Laboratory data

By experiment, one obtains for NaN3 (rhombohedral, to monoclinic alpha phase, approximate, on compression, 298 K) a transition pressure of 1 GPa. By experiment, one obtains for Dy (P63/mmc, hP4-La type, to hR24-Pr type, 298 K) a transition pressure of 42 GPa. Measurements on La (Fm-3m, cF4 (fcc), to hR8 (trigonally distorted fcc)) yield a transition pressure of 7 GPa. By experiment, one obtains for InAs (Fm-3m, NaCl, to Cmcm or Cmcm-like structure) a transition pressure of 9 GPa. By experiment, one obtains for ZrO2 (P21/c, monoclinic baddeleyite, to orthorhombic Pbca, 298 K) a transition pressure of 3.5 GPa. By experiment, one obtains for SiO2 (quartz, to amorphous phase, onset of amorphization, 298 K) a transition pressure of 15 GPa. By experiment, one obtains for Bi (third of three resistance-jump transitions, from a high-pressure phase) a transition pressure of 7.7 GPa. Measurements on SnO2 (P42/mnm, rutile, to CaCl2 type) yield a transition pressure of 11.8 GPa. By experiment, one obtains for HgCl2 (273 K) a transition pressure of 2.04 GPa. Measurements on Cs (Fm-3m, β (fcc, Cu type), to β′, fcc Cu type) yield a transition pressure of 4.22 GPa. By experiment, one obtains for ZnS (to high-pressure phase, 298 K) a transition pressure of 15 GPa. Measurements on TlSe (I4/mcm, TlSe type, to CsCl type, approximate) yield a transition pressure of 27 GPa.